In the laboratory, Mo0.06U0.94 (γ, intrinsic (partial) coefficient, for Mo, 1123 K) shows a diffusion coefficient of 5.2e-10 cm²/s.